Experimental results

Task: give the experimental result for SrS (298 K).
Answer: standard entropy 71.13 J/(mol K)

Task: give the experimental result for MgSeO4(H2O)6 (derived from Gibbs energy and enthalpy of formation, 298.15 K).
Answer: standard entropy 351.1 J/(mol K)

Task: give the experimental result for AgNO2 (298 K).
Answer: standard entropy 128 J/(mol K)

Task: give the experimental result for La2O3 (α, 298 K).
Answer: standard entropy 128.03 J/(mol K)